Experimental results

Researchers measured AgF (NaCl type, for Ag-F) and found that its bond length is 2.46 Å.
Researchers measured CoBr2 (CdX2 type, for Co-Br) and found that its bond length is 2.63 Å.
Researchers measured As2Te3 (amorphous, for As-Te) and found that its bond length is 2.7 Å.
When AgF (Fm-3m, NaCl type (B1), for Ag-F) is measured, the bond length is 2.465 Å.